Reported measurements

formula	unit cell (measured)
U (base-centred orthorhombic)	a = 2.85 Å, b = 5.87 Å, c = 4.96 Å
Pd11As2Te2 (Fd-3m, törnroosite, natural mineral, minor Sn, Sb, Pt)	a = 12.35 Å
InN	c = 5.71 Å
Mg3V2O8 (orthorhombic)	a = 8.31 Å, b = 11.42 Å, c = 6.06 Å
La (Fm-3m, β (fcc, A1), phase stable above 310 C)	a = 5.3 Å
Sm4S3(Si2O7)	a = 11.86 Å
PdSb (P63/mmc, sudburyite)	a = 4.08 Å, c = 5.59 Å
InSeCl (R-3m, CdCl2 type)	a = 3.86 Å, c = 18.58 Å
Ca(N3)2	a = 11.32 Å, b = 11.07 Å, c = 5.95 Å
CuHgSCl (orthorhombic, 298 K)	a = 9.84 Å, b = 17.75 Å, c = 4.09 Å
Y3Ga3.4In0.6CrO12 (Ia-3d, garnet)	a = 12.37 Å
FeNbSi2 (orthorhombic, TiMnSi2 or TiFeSi2 type)	a = 7.58 Å, b = 9.73 Å, c = 8.69 Å
S (cyclo-S20, orthorhombic)	a = 18.58 Å, b = 13.18 Å, c = 8.6 Å
CsPr(SO4)2 (orthorhombic)	a = 9.5 Å, b = 14.11 Å, c = 5.46 Å
Co2TiO4 (Fd-3m, spinel)	a = 8.42 Å
LiNi0.3133Mn0.3133Co0.3133Zn0.06O2 (powder, layered rock-salt, rhombohedral)	a = 2.86 Å, c = 14.24 Å